Values from experiment

Experiments find that NbNi2Al (Fm-3m, Heusler) has a Debye temperature of 280 K.